| compound | density [g/cm³], measured |
|---|---|
| Cr3Si (cubic, 298 K) | 6.4 |
| Na2B4O5(OH)4(H2O)8 (C2/c, borax, X-ray density) | 1.71 |
| ZnTm2S4 (Pnma, olivine type, calculated from X-ray cell) | 5.42 |
| BaAl0.4Fe11.6O19 (ceramic, M-type hexaferrite, X-ray theoretical density, sintered with 3 wt% Bi2O3) | 5.263 |
| As2S3 (orpiment, monoclinic) | 3.46 |
| Fe (technically pure) | 7.86 |
| HNaBeSi3O8 (eudidymite, natural mineral, specific gravity) | 2.553 |
| Mg1.86Fe0.14SiO4 (Pnma, olivine, 298 K) | 3.311 |
| Te3Cl2 (P21/c) | 4.9 |
| BaS3 (P-421m, X-ray density) | 3.94 |
| BaSb3O5(OH) (P21/c) | 5.54 |
| SiO2 (quartz, approximate value) | 2.7 |
| MnN3OH (R-3m, C19 (CdCl2 type), directly measured density, not X-ray) | 2.6 |
| CsCl (cubic) | 3.97 |
| Rh (fcc, 293 K) | 12.41 |
| CaCl2 (288 K) | 2.152 |
| SiC (ceramic, sintered with Al2O3 additive) | 3.2 |
| CaB3O4(OH)3(H2O) (colemanite, printed as specific gravity) | 2.42 |
| MgNb2O6 (magnocolumbite) | 4.99 |
| Cu (given as specific gravity, 293 K) | 8.9 |
| Fe2O3 (haematite) | 5.26 |
| Pb5(AsO4)3Cl (mimetite) | 7.17 |
| MgAl2O4 (spinel, given as specific gravity) | 3.6 |
| Al6Si2O13 (mullite) | 3.05 |